Measured properties

[measured] C (Fd-3m, film, diamond, B-doped homoepitaxial (100) film, highest reported, Hall, 290 K): hole mobility = 1860 cm²/(V s)